RhW
Forbidden gap: 0 eV

W₃Os
Forbidden gap: 0 eV